Laboratory data

| formula | unit cell, experimental |
|---|---|
| HfP (hexagonal) | a = 3.651 Å, c = 12.37 Å |
| CdS (powder, cubic) | a = 5.811 Å |
| TaSe2 (P63/mmc, 4Hb) | c = 25.148 Å |
| Eu (Im-3m, bcc, 297 K) | a = 4.583 Å |
| K0.5Bi0.5MoO4 (I41/a, scheelite) | a = 5.38 Å, c = 11.92 Å |
| Pr3Os4Ge13 (Pm-3n, Pr3Rh4Sn13 type) | a = 9.097 Å |
| LaNi0.5Ti0.5O3 (perovskite, cubic or pseudocubic cell) | a = 3.93 Å |
| CeYbS3 (NdYbS3 type) | a = 12.65 Å, b = 9.46 Å, c = 3.9 Å |
| Na(NH4)2Rh(NO2)6 (Fm-3, K3Co(NO2)6 type) | a = 10.52 Å |
| MgFe2O4 | a = 8.36 Å |
| Cu3SbSe4 (F-43m, disordered zincblende, high-temperature phase) | a = 5.6 Å |
| LiFeBO3 (monoclinic) | a = 5.16 Å, b = 8.92 Å, c = 10.19 Å |
| H2O (ice, hexagonal) | a = 4.521 Å, c = 7.367 Å |
| LuMnB4 (298 K) | a = 5.858 Å, b = 11.322 Å, c = 3.379 Å |
| Ga2Se3 (R-3m, tetradymite type, high-pressure phase) | a = 3.99 Å, c = 27.8 Å |
| Ca2Cu(UO2)(CO3)4(H2O)6 (voglite) | a = 25.97 Å, b = 24.5 Å, c = 10.7 Å |
| AgK2Co(NO2)6 (Fm-3, K3Co(NO2)6 type) | a = 10.26 Å |
| Li1.25Ga0.25Ti1.5O4 (spinel, superstructure on octahedral sites) | a = 8.35 Å |
| Ni2P (P-62m, Ni2P type, annealed at 880 C, multiphase sample) | a = 5.861 Å |
| SrCuO2 | a = 3.565 Å, b = 16.326 Å, c = 3.921 Å |
| LiPO3 | a = 16.453 Å, b = 5.405 Å, c = 13.086 Å |
| S (orthorhombic (A16)) | a = 12.92 Å, b = 24.55 Å, c = 10.48 Å |
| YMnO3 (powder, orthorhombic perovskite) | a = 5.843 Å, b = 7.357 Å, c = 5.262 Å |
| CePt4Ge12 (Im-3, filled skutterudite) | a = 8.61 Å |